As measured, Fe0.9144N0.0856 (α'', tetragonal, single-phase ordered solid solution, stress-free) is found to have a unit cell of a = 5.692 Å, c = 6.18 Å.